Experimental results

As measured, NaCl (Fm-3m, rocksalt, natural crystal) is found to have a Abbe number of 43.
KI was studied experimentally, and its Abbe number equals 23.
SiO2 (amorphous, fused silica, 293 K) was studied experimentally, and its Abbe number equals 68.
Al2O3 (R-3c, corundum, along c) was studied experimentally, and its Abbe number equals 73.